Measurements on In2O3 (Ia-3, bixbyite) yield an optical gap of 3.7 eV.
By experiment, one obtains for SnO2 (film, undoped, sol-gel, 7.6 nm crystallites, UV-visible spectroscopy) an optical gap of 3.9 eV.
By experiment, one obtains for IrSe2 (approximate, 298 K) an optical gap of 1.0 eV.
By experiment, one obtains for V2O5 (film, orthorhombic, indirect allowed transition, spray-pyrolysed film, Tauc plot) an optical gap of 2.3 eV.
By experiment, one obtains for BiOCl (powder, hierarchical microspheres assembled from nanoplates) an optical gap of 3.2 eV.
Measurements on BaHf0.5Ti0.5O3 (amorphous, film, spectroscopic ellipsometry) yield an optical gap of 4.6 eV.
Measurements on As (amorphous, film, sputtered, approximate) yield an optical gap of 1.1 eV.
Measurements on Si (amorphous, film, hydrogenated (a-Si:H), glow discharge, undoped, optical transmission) yield an optical gap of 1.8 eV.
By experiment, one obtains for NaCl (approximate onset of absorption edge) an optical gap of 8.0 eV.
Measurements on Si0.5Ge0.5 (amorphous, film, hydrogenated a-Si,Ge:H, about 50 at.% Ge, magnetron sputtered, Tauc plot) yield an optical gap of 1.4 eV.
By experiment, one obtains for CaV2O4 (polycrystal, calcium ferrite type, onset of interband conductivity, optical conductivity) an optical gap of 0.1 eV.
By experiment, one obtains for Cu2O (film, N-doped (Sample 2, highest N), Tauc-Lorentz fit, spectroscopic ellipsometry) an optical gap of 2.1 eV.